Values from experiment

Researchers measured CsMnCl3(H2O)2 (Pcca) and found that its Néel temperature is 4.893 K.

When FeTiO3 (ilmenite, approximate; ilmenite phase in lunar breccia) is measured, the Néel temperature is 56 K.

Researchers measured FeBO3 (R-3c, calcite type, weak ferromagnet, ordering temperature printed as T_C) and found that its Néel temperature is 348 K.

Researchers measured DyCoO3 (Pnma) and found that its Néel temperature is 3.6 K.

When Ca2Fe1.5Cr0.5O5 (Pnma, brownmillerite) is measured, the Néel temperature is 455 K.

Researchers measured KMnF3 and found that its Néel temperature is 89 K.

Researchers measured FeGe and found that its Néel temperature is 411 K.

When NaMnF4 (powder) is measured, the Néel temperature is 13 K.

When Sr2LaFe3O9 (perovskite, first-order, coincides with metal-insulator transition and charge disproportionation) is measured, the Néel temperature is 207 K.

Researchers measured MnBi2Te4 (exfoliated flake, 5 septuple layers thick) and found that its Néel temperature is 23 K.

When ZnCr2O4 (polycrystal, spinel, approximate, first-order transition, cubic to tetragonal) is measured, the Néel temperature is 12.5 K.

When Ho3Ga5O12 (Ia-3d, garnet) is measured, the Néel temperature is 0.19 K.

Researchers measured UAs0.30P0.70 and found that its Néel temperature is 122 K.

Researchers measured Ca3Co1.04Mn0.96O6 (up-up-down-down Ising chain order) and found that its Néel temperature is 16.5 K.

Researchers measured Tb (listed as magnetic ordering temperature) and found that its Néel temperature is 235 K.

Researchers measured Tb and found that its Néel temperature is 229 K.

When Mn3Sn (P63/mmc, hexagonal) is measured, the Néel temperature is 420 K.

Researchers measured FeO(OH) (akaganéite) and found that its Néel temperature is 299 K.

Researchers measured MnWO4 (P2/c, paramagnetic to AF3 transition) and found that its Néel temperature is 13.5 K.

Researchers measured GdBa2Cu3O7 (Gd sublattice ordering, slightly oxygen-deficient) and found that its Néel temperature is 2.25 K.

Researchers measured Ce2Sn5 (Ce2Sn5 type) and found that its Néel temperature is 3 K.

When MnTe0.5Se0.5 (Fm-3m, NaCl type) is measured, the Néel temperature is 248 K.

Researchers measured Nd0.5Sr0.5MnO3 (Pnma, polycrystal, orthorhombic perovskite, ferromagnetic at higher temperature, below 263 K) and found that its Néel temperature is 115 K.

When CeAl2 (Fd-3m, MgCu2 type) is measured, the Néel temperature is 3.9 K.